Measured properties

PbS (Fm-3m, rock salt, intrinsic, 300 K) | experimental | electron mobility 610 cm²/(V s)
ZnO (P63mc, wurtzite, n-type) | experimental | electron mobility 100 cm²/(V s)
Ga0.97Al0.03Sb (film, n-type, Te-doped, apparent mobility, Hall, 77 K) | experimental | electron mobility 4800 cm²/(V s)
CdSnAs2 (9e+16 carriers per cm³, 298 K) | experimental | electron mobility 22000 cm²/(V s)
CdTe (953 K) | experimental | electron mobility 300 cm²/(V s)
GaAs (1.6e+17 carriers per cm³, n-type, irradiated 24 h, annealed, Hall, 298 K) | experimental | electron mobility 4600 cm²/(V s)
Ge0.07GaN (film, 5.5e+19 carriers per cm³, wurtzite, n-type, nominal composition, sputtered at 150 W, polycrystalline, Hall, 298 K) | experimental | electron mobility 4 cm²/(V s)
In2O3 (film, 8e+18 carriers per cm³, undoped, sprayed polycrystalline film, Hall) | experimental | electron mobility 1.17 cm²/(V s)
Mg2Si0.3Sn0.7 (1.7e+20 carriers per cm³, n-type, Sb-doped (y = 0.01), 298 K) | experimental | electron mobility 64 cm²/(V s)
ZrC (Hall, 298 K) | experimental | electron mobility 28.6 cm²/(V s)
In2O3 (film, n-type) | experimental | electron mobility 70 cm²/(V s)
In2O3 (film, Zr-doped, 2.2 at.% Zr, on glass) | experimental | electron mobility 80 cm²/(V s)
Pb0.82Sn0.18Te (film, 2.6e+17 carriers per cm³, n-type, on mica, annealed at 450 C, Hall, 77 K) | experimental | electron mobility 20000 cm²/(V s)
GaN (film, n-type, implanted with 1e15 cm-2 Be, annealed at 1100 C in N2, Hall, 298 K) | experimental | electron mobility 98 cm²/(V s)
Ce0.1Co4Sb12 (2.8e+20 carriers per cm³, filled skutterudite, n-type, Ce-filled, Hall, 298 K) | experimental | electron mobility 25 cm²/(V s)
Al0.23Ga0.77As (film, 9.4e+15 carriers per cm³, Si-doped, MBE-grown, Hall, 298 K) | experimental | electron mobility 3030 cm²/(V s)